Experiment gives GaAs (film, 2.6e+15 carriers per cm³, MBE, high carbon content, 300 K) an electron mobility of 5800 cm²/(V s).

Experiments find that GaAs (film, 1.8e+15 carriers per cm³, 1.7 um thick layer, Hall, 300 K) has an electron mobility of 8000 cm²/(V s).